Measured properties

composition	density (experimental) [g/cm³]
Pb5Sb4S11 (P21/c, boulangerite, calculated from X-ray cell)	6.21
Pb7Sb8S19 (heteromorphite, monoclinic, calculated from X-ray cell)	5.81